Experimental results

By experiment, one obtains for SiC (highest attained value, 300 K) a thermal conductivity of 270 W/(m K).
Measurements on TiS2 (P-3m1, CdI2 type, lattice part, near-stoichiometric, in the basal plane, 300 K) yield a thermal conductivity of 6.35 W/(m K).
Measurements on Fe (83 K) yield a thermal conductivity of 184 W/(m K).
By experiment, one obtains for BaSO4 (baryte, along c) a thermal conductivity of 1.6 W/(m K).
By experiment, one obtains for TiB2 (1300 K) a thermal conductivity of 69.9 W/(m K).
By experiment, one obtains for Al2O3 a thermal conductivity of 28 W/(m K).
By experiment, one obtains for U (298 K) a thermal conductivity of 29 W/(m K).
Measurements on U (1073 K) yield a thermal conductivity of 41.8 W/(m K).
By experiment, one obtains for Tm (77 K) a thermal conductivity of 12 W/(m K).
Measurements on Cd (P63/mmc, hexagonal close-packed) yield a thermal conductivity of 92.9 W/(m K).
By experiment, one obtains for Si3N4 (ceramic, hot pressed) a thermal conductivity of 29.5 W/(m K).
Measurements on BeB6 (293 K) yield a thermal conductivity of 36.4 W/(m K).
By experiment, one obtains for Tb (polycrystal, 80 K) a thermal conductivity of 15 W/(m K).
Measurements on Au (150 K) yield a thermal conductivity of 335 W/(m K).
By experiment, one obtains for ThO2 (ceramic, 373 K) a thermal conductivity of 10.3 W/(m K).
Measurements on V (Im-3m, bcc, 293 K) yield a thermal conductivity of 31.4 W/(m K).
Measurements on Rh (273 K) yield a thermal conductivity of 153 W/(m K).
Measurements on Si3N4 (ceramic, sintered with Al2O3 and Y2O3 additives) yield a thermal conductivity of 46 W/(m K).
Measurements on Ni (373 K) yield a thermal conductivity of 83.02 W/(m K).
By experiment, one obtains for BN (P63/mmc, film, hexagonal (h-BN), three layers thick, in the basal plane, 298 K) a thermal conductivity of 602 W/(m K).
By experiment, one obtains for AgCl (fcc, 196 K) a thermal conductivity of 1.4823 W/(m K).
By experiment, one obtains for NiO (ceramic, sintered, corrected to full density, 1073 K) a thermal conductivity of 4.6 W/(m K).
Measurements on Mg (smoothed by polynomial fit, 298 K) yield a thermal conductivity of 156 W/(m K).
By experiment, one obtains for CdTe a thermal conductivity of 6.28 W/(m K).
By experiment, one obtains for Cd (83 K) a thermal conductivity of 109 W/(m K).
By experiment, one obtains for Bi2Te2.7Se0.3 (polycrystal, n-type, as-drawn fibre core, nanocrystalline grains, 300 K) a thermal conductivity of 0.59 W/(m K).
By experiment, one obtains for ZrBe13 (polycrystal, 1700 K) a thermal conductivity of 33.7 W/(m K).
Measurements on SiO2 (amorphous, 600 K) yield a thermal conductivity of 1.87 W/(m K).
By experiment, one obtains for BaAg2SnSe4 (I222, lattice part, 723 K) a thermal conductivity of 0.26 W/(m K).
By experiment, one obtains for Ti0.915Nb0.085O2 (I41/amd, film, anatase, 300 nm polycrystalline sputtered film, through-thickness, electrical conductivity 1.6e5 S/m) a thermal conductivity of 4.2 W/(m K).
By experiment, one obtains for Mg (hcp) a thermal conductivity of 155.5 W/(m K).
Measurements on SiO2 (amorphous, quartz glass, 80 K) yield a thermal conductivity of 0.52 W/(m K).